{"formula": "PbO2 (P42/mnm, at 671 nm, plattnerite, nearly opaque, no birefringence seen)", "source": "measured", "refractive index": 2.3}
{"formula": "AgGaS2 (at 633 nm, in the basal plane)", "source": "measured", "refractive index": 2.55}
{"formula": "BeSO4(H2O)4 (at 486 nm, along c)", "source": "measured", "refractive index": 1.445}
{"formula": "Lu2O3 (ceramic, at 532 nm)", "source": "measured", "refractive index": 1.93}
{"formula": "Ca5(BO3)2SiO4 (at 589 nm, greatest principal value)", "source": "measured", "refractive index": 1.69}
{"formula": "C (Fd-3m, at 590 nm, diamond, natural diamond)", "source": "measured", "refractive index": 2.41}
{"formula": "Al2O3 (at 589 nm, corundum, anisotropic crystal)", "source": "measured", "refractive index": 1.77}
{"formula": "Mn7Zn4(AsO4)2(SiO4)2(OH)8 (Cmce, at 589 nm, kolicite, least principal value)", "source": "measured", "refractive index": 1.779}
{"formula": "Al2O3 (at 589 nm, corundum (sapphire), greatest principal value, 298 K)", "source": "measured", "refractive index": 1.77}
{"formula": "CaMgSi2O6 (C2/c, at 589 nm, diopside, natural gem, some Fe replaces Mg, approximate, greatest principal value)", "source": "measured", "refractive index": 1.71}
{"formula": "Li3TiCl6 (least principal value)", "source": "measured", "refractive index": 1.761}
{"formula": "KCl (film, near-infrared)", "source": "measured", "refractive index": 1.47}
{"formula": "Li3PO4 (at 589 nm, least principal value)", "source": "measured", "refractive index": 1.55}
{"formula": "P (at 589 nm, tetragonal, in the basal plane)", "source": "measured", "refractive index": 2.72}
{"formula": "LiNbO3 (at 488 nm)", "source": "measured", "refractive index": 2.259}
{"formula": "NaNO3 (at 656 nm, in the basal plane, 298 K)", "source": "measured", "refractive index": 1.5791}
{"formula": "SiO2 (powder, mean index, filler stable to 573 C)", "source": "measured", "refractive index": 1.55}
{"formula": "Y2O3 (Ia-3, at 589 nm, bixbyite)", "source": "measured", "refractive index": 1.91}
{"formula": "Pd2Si (at 590.4 nm, hexagonal, along c)", "source": "measured", "refractive index": 2.451}
{"formula": "Ca(UO2)6(CO3)5(OH)4(H2O)6 (at 589 nm, sharpite, least principal value)", "source": "measured", "refractive index": 1.633}
{"formula": "(UO2)3(AsO4)2(H2O)12 (at 589 nm, trögerite, biaxial sample, greatest principal value)", "source": "measured", "refractive index": 1.63}
{"formula": "BaAl2Si2O8 (P21/c, at 589 nm, paracelsian, greatest principal value)", "source": "measured", "refractive index": 1.5869}
{"formula": "SiO2 (at 589 nm, tridymite, middle principal value, 298 K)", "source": "measured", "refractive index": 1.47}
{"formula": "NaAlSi3O8 (P-1, at 589 nm, albite, natural, Ab 97.0 mol%, middle principal value)", "source": "measured", "refractive index": 1.534}
{"formula": "Gd4(SiO4)3 (at 589 nm, middle principal value)", "source": "measured", "refractive index": 1.87}
{"formula": "Ca2Al2O5(H2O)8 (at 589 nm, in the basal plane)", "source": "measured", "refractive index": 1.519}
{"formula": "Ba2NaNb5O15 (greatest principal value)", "source": "measured", "refractive index": 2.322}
{"formula": "CaSiO3 (powder, wollastonite, mean index, mineral filler)", "source": "measured", "refractive index": 1.63}
{"formula": "Ba2NaNb5O15 (greatest principal value)", "source": "measured", "refractive index": 2.326}
{"formula": "(UO3)3(H2O)5 (at 589 nm, middle principal value)", "source": "measured", "refractive index": 1.822}
{"formula": "Si3N4 (amorphous, at 206.6 nm)", "source": "measured", "refractive index": 2.541}
{"formula": "Ca2F2CO3 (at 589 nm, brenkite, least principal value)", "source": "measured", "refractive index": 1.525}